LaTa₃O₉ exhibits a bandgap of 3.87 eV. What is the bandgap of SbTaO₄? It is around 3.7 eV.